Ni (approximate) | lab-measured | density 8.8 g/cm³
SiO2 (α-quartz, theoretical density, 298 K) | lab-measured | density 2.6 g/cm³
CaCO3 (Pnma, aragonite) | lab-measured | density 2.9 g/cm³
CaSO4(H2O)2 (C2/c, gypsum, specific gravity relative to water) | lab-measured | density 2.3 g/cm³
Al4MgY (P63/mmc, MgZn2 type, X-ray density) | lab-measured | density 3.5 g/cm³
MgAl2O4 (Fd-3m, spinel, bulk density, 298 K) | lab-measured | density 3.6 g/cm³
BaS | lab-measured | density 4.2 g/cm³
YSi2 (orthorhombic) | lab-measured | density 4.5 g/cm³
ZrB2 (P6/mmm, C32, hexagonal) | lab-measured | density 6 g/cm³
Br2 (solid) | lab-measured | density 4 g/cm³
Cs2ZnGe3Te8 (orthorhombic, X-ray density) | lab-measured | density 5.2 g/cm³
Pt0.678Rh0.322 (polycrystal, nominal 20 wt% Rh, 298 K) | lab-measured | density 19 g/cm³
ThN (fcc) | lab-measured | density 12 g/cm³
AlP (F-43m, zincblende, calculated from unit cell) | lab-measured | density 2.4 g/cm³
Yb (printed as specific gravity) | lab-measured | density 7 g/cm³
PbTe (777 K) | lab-measured | density 7.9 g/cm³
FeCrO3 | lab-measured | density 5 g/cm³
Cd2P2O7 (P-1) | lab-measured | density 5 g/cm³
Fe3O4 (293 K) | lab-measured | density 5.2 g/cm³
SrSO4 (celestite, approximate, from specific gravity) | lab-measured | density 4 g/cm³
PbTe (altaite, 298 K) | lab-measured | density 8.2 g/cm³
TeO2 (orthorhombic, 273 K) | lab-measured | density 5.9 g/cm³
RbGa(SO4)2(H2O)12 | lab-measured | density 2 g/cm³
Cu3TmTe3 (P-3, trigonal) | lab-measured | density 7.4 g/cm³